| formula | magnetic order, measured |
|---|---|
| La0.85Ca0.15MnO3 (canted, ferromagnetic above 10 kOe) | antiferromagnetic |
| EuSe (AF-II phase below 1.8 K, zero field) | antiferromagnetic |
| DyCu3Mn4O12 (Im-3, A-site-ordered perovskite) | ferrimagnetic |
| HoFeAl (P63/mmc, MgZn2 type) | ferromagnetic |
| CeAl2 (incommensurate sine-wave modulated) | antiferromagnetic |
| Ce3Pd20Ge6 (Cr23C6 type cubic, on Ce 4a site, below ferroquadrupole order at 1.2 K) | antiferromagnetic |
| Fe3RhN (γ'-Fe4N type, semihard itinerant ferromagnet) | ferromagnetic |
| NdBa2Cu3O6.1 (Cu spins) | antiferromagnetic |
| Tb0.75Y0.25Co3B2 (canted) | ferrimagnetic |
| NpCu2Ge2 (I4/mmm, ThCr2Si2 type) | antiferromagnetic |
| CuNb2O6 (orthorhombic) | antiferromagnetic |
| FeF3 (rhombohedral, ReO3-derived) | antiferromagnetic |
| CrSe (CVD-grown flakes) | ferromagnetic |
| NpAs (Fm-3m, NaCl type, type I (+,-) structure below 142 K) | antiferromagnetic |
| HoCuAl (Fe2P type) | ferromagnetic |
| Bi0.5Sr0.4Pb0.1Fe0.5Cr0.25Nb0.25O3 (perovskite) | ferromagnetic |